Experimental results

Eu5Pb3 (I4/mcm, W5Si3 type, shortest, Pb(1)-Pb(1), for Pb-Pb) was studied experimentally, and its bond length equals 3.11 Å. As measured, BaUO3 (Pm-3m, perovskite, for Ba-O) is found to have a bond length of 3.11 Å. As measured, Er (P63/mmc, α, hcp (Mg type), mean over the 12 near neighbours, for Er-Er, 298 K) is found to have a bond length of 3.51 Å. As measured, Nb3Ge (Pm-3n, A15, along the Nb chain, for Nb-Nb) is found to have a bond length of 2.575 Å. As measured, BaSeS4O6(H2O)2 (for Se-S) is found to have a bond length of 2.17 Å. K2AlF5 (Pbcn, K2AlF5-2, terminal F(3), for Al-F, 293 K) was studied experimentally, and its bond length equals 1.781 Å. As measured, ZrO2 (P21/c, baddeleyite, for Zr-O) is found to have a bond length of 2.04 Å. As measured, Ru (P63/mmc, hcp, average over the 12 near neighbours, for Ru-Ru) is found to have a bond length of 2.67 Å. As measured, Co (P63/mmc, α (hcp), for Co-Co) is found to have a bond length of 2.514 Å. As measured, Co (Fm-3m, fcc, for Co-Co, 298 K) is found to have a bond length of 2.506 Å. N2H6SO4 (P212121, N(1)-H(3), uncorrected for riding motion, for N-H) was studied experimentally, and its bond length equals 1.039 Å. As measured, Br2 (solid, intramolecular bond in molecular crystal, for Br-Br) is found to have a bond length of 2.314 Å. As measured, NdOBr (to four Br in same layer, for Nd-Br) is found to have a bond length of 3.23 Å. As measured, FeAl2O4 (Fd-3m, spinel, octahedral site, for Al-O) is found to have a bond length of 1.937 Å. As measured, OsP2 (loellingite, two of the six metal-anion bonds, for Os-P, 298 K) is found to have a bond length of 2.35 Å. Pu2Ge3 (P6/mmm, pseudo-AlB2 type, for Ge-Ge) was studied experimentally, and its bond length equals 2.29 Å.